Sn (273 K) | measured | linear thermal expansion coefficient 20.94 10⁻⁶/K
MoB2 (P6/mmm, AlB2 type) | measured | linear thermal expansion coefficient 7.7 10⁻⁶/K